## Tm2O3 (Ia-3, C-type (bcc), 298.15 K)
Measured results
formation enthalpy: -1889 kJ/mol

## ThOBr2 (298 K)
Measured results
formation enthalpy: -1130 kJ/mol

## Zr(SO4)2 (298.15 K)
Measured results
formation enthalpy: -2243.5 kJ/mol

## Sr(NO3)2(H2O)4 (298 K)
Measured results
formation enthalpy: -2154.8 kJ/mol

## HgS (black, 298.16 K)
Measured results
formation enthalpy: -53.97 kJ/mol

## HgI2 (coccinite, 298 K)
Measured results
formation enthalpy: -105.4 kJ/mol

## Cu2Sb (298 K)
Measured results
formation enthalpy: -12.6 kJ/mol

## H2SeO4 (298 K)
Measured results
formation enthalpy: -530.1 kJ/mol

## Ba2SiO4 (298 K)
Measured results
formation enthalpy: -2287.8 kJ/mol

## MoCl4 (α, 298.15 K)
Measured results
formation enthalpy: -479.5 kJ/mol

## NiS2 (298 K)
Measured results
formation enthalpy: -131.38 kJ/mol

## Cu(NO3)2 (orthorhombic)
Measured results
formation enthalpy: -302.9 kJ/mol

## DyBr3 (hexagonal)
Measured results
formation enthalpy: -777 kJ/mol

## K2MoCl6 (298 K)
Measured results
formation enthalpy: -1475 kJ/mol

## AuCl (298 K)
Measured results
formation enthalpy: -33 kJ/mol

## FeCO3 (R-3c, siderite, 298 K)
Measured results
formation enthalpy: -737 kJ/mol